formula, source, unit cell
"HNCO (orthorhombic high-temperature form, 148 K)", experimental, "a = 10.82 Å, b = 5.23 Å, c = 3.57 Å"
"AgMgAs (F-43m, C1_b)", experimental, a = 6.21 Å
"Ag3SBr (γ, orthorhombic, 118 K)", experimental, "a = 9.423 Å, c = 9.711 Å"
"Sn22Zn2P19.5I8 (Pm-3n, clathrate type-I)", experimental, a = 10.93 Å
"Zr(HPO4)2(H2O) (α, P21/n setting)", experimental, "a = 9.06 Å, b = 5.297 Å, c = 15.414 Å"
BP, experimental, a = 4.537 Å
"KMn0.9Ni0.1F3 (tetragonal, pseudocubic perovskite subcell, 150 K)", experimental, a = 4.163 Å
Rb2Zn(H2O)6(SeO4)2, experimental, "a = 9.352 Å, b = 12.626 Å, c = 6.36 Å"